composition, source, unit cell
Cs2MnF5(H2O) (298 K), measured, a = 9.74 Å
"YNi4B (P6/mmm, 298 K)", measured, a = 4.977 Å
"La0.8Sr0.2Ga0.9Zr0.1O3 (ceramic, orthorhombic perovskite, oxygen-deficient, O3-delta, 298 K)", measured, "a = 7.828 Å, b = 5.524 Å, c = 5.559 Å"
"Al3Nb (I4/mmm, polycrystal, D0_22, about 0.6 at.% Ni dissolved)", measured, "a = 3.842 Å, c = 8.604 Å"
"FeBr2 (R-3m, CdCl2 type, 723 K)", measured, "a = 3.85 Å, c = 19 Å"
"H2O (ice, hexagonal)", measured, "a = 4.521 Å, c = 7.367 Å"
"Si (boron-doped, 1.5e20 cm-3)", measured, a = 5.425 Å
NaCu2(SO4)2(OH)(H2O) (natrochalcite), measured, "a = 8.76 Å, b = 6.16 Å"
"Th3B2C3 (P112/m setting, unique axis c)", measured, "a = 3.703 Å, b = 9.146 Å, c = 3.773 Å"
CuEr3SiS7 (hexagonal), measured, c = 5.66 Å
"Fe3Zn10 (Im-3m, D8_1)", measured, a = 8.98 Å
"Ne (Fm-3m, fcc, cryogenic solid)", measured, a = 4.46 Å
NaAl5O8 (β''-alumina), measured, "a = 5.59 Å, c = 33.95 Å"
"CaCu5 (P6/mmm, Zn5Ca type)", measured, "a = 5.1 Å, c = 4.08 Å"
NbAl3 (tetragonal), measured, "a = 5.438 Å, c = 8.601 Å"
"W (α, bcc, 298 K)", measured, a = 3.165 Å
Bi3Se4, measured, "a = 4.29 Å, c = 41.1 Å"
"(Sn0.58Bi0.42Se)1.157VSe2 (film, misfit layer, Sn1-xBixSe sublattice)", measured, a = 5.997 Å
"Mg2CaAl2Mn(PO4)4(OH)2(H2O)8 (whiteite-(CaMnMg), monoclinic)", measured, "a = 14.842 Å, b = 6.976 Å, c = 10.109 Å"
"RbMn(BeF3)3 (P-6c2, powder, benitoite type)", measured, "a = 6.784 Å, c = 9.855 Å"
"AgI (F-43m, zincblende, 300 K)", measured, a = 6.486 Å
Al10Fe3Ni (hexagonal), measured, a = 7.703 Å
Cs2U2O7 (β), measured, "a = 14.615 Å, b = 4.32 Å, c = 7.465 Å"
"Ni (Fm-3m, film, fcc, 298 K)", measured, a = 3.53 Å